{"formula": "Al (at 12398 nm)", "source": "lab-measured", "reflectance [%]": 98.89}